Experimental results

As measured, LiNbO3 (at optical frequency, in the basal plane) is found to have an electronic permittivity of 5.24.
As measured, KCl is found to have an electronic permittivity of 2.1.
CdP2 (tetragonal, along c, 300 K) was studied experimentally, and its electronic permittivity equals 7.7.
As measured, EuO (Fm-3m) is found to have an electronic permittivity of 4.6.
KI (table mostly at 300 K) was studied experimentally, and its electronic permittivity equals 2.7.
SiC (ordinary ray, in the basal plane, 298 K) was studied experimentally, and its electronic permittivity equals 6.7.
GaAs was studied experimentally, and its electronic permittivity equals 11.
As measured, KCl (Fm-3m, NaCl type, at optical frequencies) is found to have an electronic permittivity of 2.19.